Reported measurements

compound	unit cell (measured)
Pb3In6.67S13 (B2/m setting, unique axis c)	a = 38.13 Å, b = 13.81 Å, c = 3.87 Å
ZnTe (film, 1.2e+20 carriers per cm³, heavily N-doped p-type epitaxial film, surface-normal, along [001])	a = 6.075 Å
Cs0.3Ta0.3W0.7O3 (P63/mcm, hexagonal tungsten bronze)	a = 7.45 Å, c = 7.821 Å
CuPbAsS3 (seligmannite)	b = 8.737 Å
Mn7Al4(SO4)2(OH)22(H2O)8 (shigaite)	a = 9.51 Å, c = 32.83 Å
Ba8Cu4.98Si5.88Ge34.76Sn0.18 (Pm-3n, polycrystal, type-I clathrate)	a = 10.656 Å
Nd (α)	a = 3.658 Å, c = 11.799 Å
Na4Sn3F10	a = 12.18 Å, b = 18.47 Å, c = 5.5 Å
Mg2Y8(SiO4)6O2 (P63/m, apatite)	a = 9.31 Å, c = 6.64 Å
NaF (cubic, 298 K)	a = 4.633 Å
Cu1.47Mo3S4 (R-3, CoMo3S4 type, hexagonal axes, 298 K)	a = 9.735 Å, c = 10.221 Å
K2SO4 (orthorhombic)	a = 10.028 Å, b = 7.435 Å
Ca(Dy0.5Nb0.5)O3 (monoclinic)	a = 4.03 Å, b = 4.03 Å, c = 4.03 Å
AlPO4(H2O)2 (variscite)	a = 9.85 Å, b = 9.55 Å, c = 8.5 Å
Bi (R-3m, α, hexagonal cell, average of several determinations, 298 K)	a = 4.546 Å, c = 11.862 Å
K2PtBr6 (Fm-3m, K2PtCl6 type)	a = 10.293 Å
LaCo5	c = 3.97 Å
Bi2Sr2CaCu2O8 (2212)	c = 30.9 Å
TaCl4 (monoclinic)	a = 12.32 Å, b = 6.82 Å, c = 8.21 Å
NaCuF3 (triclinic distorted perovskite)	a = 5.383 Å, b = 5.547 Å, c = 7.912 Å
ZrO2 (monoclinic)	a = 5.143 Å, b = 5.194 Å, c = 5.298 Å
Pb3Mn3TeAs2O14 (polycrystal, trigonal)	a = 8.596 Å, c = 5.362 Å
YOHCO3	a = 4.809 Å, b = 6.957 Å, c = 8.466 Å
Ca3Si6O15(H2O)6 (okenite)	a = 9.84 Å, b = 7.2 Å, c = 21.33 Å